Reported measurements

compound, source, unit cell
Pt2U (orthorhombic), experimental, "a = 5.6 Å, b = 9.68 Å, c = 4.12 Å"
"PbO (red, tetragonal)", experimental, a = 3.99 Å
"Al4.578V0.136Si1.286O9.711 (mullite, V4+, formula from wt% analysis)", experimental, "a = 7.551 Å, b = 7.698 Å, c = 2.894 Å"
"C6.4MnCl2.06 (stage 1 graphite intercalation compound, c-axis identity period (layer repeat))", experimental, c = 9.51 Å
"LaCu6 (monoclinic, low-temperature phase, below about 500 K)", experimental, "a = 5.143 Å, b = 10.204 Å, c = 8.144 Å"
BaFe4(PO4)3(OH)3 (johntomaite), experimental, "a = 9.199 Å, b = 12.359 Å, c = 5.004 Å"
"Sr2IrO4 (I41/acd, tetragonal, 13 K)", experimental, "a = 5.485 Å, c = 25.804 Å"
"SiPt3 (low-temperature, mC16, F2/m setting)", experimental, "a = 7.702 Å, b = 7.765 Å, c = 7.765 Å"
"Gd3Fe5O12 (Ia-3d, powder, garnet, glycine/nitrate ratio 0.75)", experimental, a = 12.467 Å
Cs2CrO4 (β-K2SO4 type), experimental, "a = 8.427 Å, b = 6.3 Å, c = 11.2 Å"
Gd2S3 (α), experimental, b = 15.273 Å
Li0.5Fe1.5GaO4 (spinel), experimental, a = 8.286 Å
"TiMn1.5H2.5 (P63/mmc, MgZn2 type)", experimental, "a = 5.271 Å, c = 8.579 Å"
"Pb7Bi4Se13 (monoclinic, 298 K)", experimental, "a = 13.991 Å, b = 4.262 Å, c = 23.432 Å"
CaFe4(SO4)6(OH)2(H2O)20 (calciocopiapite), experimental, "a = 7.44 Å, b = 18.79 Å, c = 7.22 Å"
"BaTiO3 (Pm-3m, cubic perovskite, cubic phase, stable above 393 K)", experimental, a = 4.012 Å
NiV3 (cP8), experimental, a = 4.71 Å
"Mn2P (P-62m, Fe2P type, P-rich limit)", experimental, "a = 6.059 Å, c = 3.44 Å"
NO2ClO4 (solid), experimental, "a = 9.16 Å, b = 7.08 Å, c = 7.3 Å"
"SiC (α, hexagonal)", experimental, "a = 3.073 Å, c = 15.08 Å"
Ba4GeAs4 (P-43n), experimental, a = 13.419 Å
Cs3BPAs (monoclinic), experimental, "a = 9.985 Å, b = 9.809 Å, c = 10.016 Å"
"SmFeAsO (P4/nmm, ZrCuSiAs type)", experimental, "a = 3.939 Å, c = 8.498 Å"
Cu7Te5 (rickardite), experimental, "a = 4.003 Å, b = 19.893 Å, c = 12.22 Å"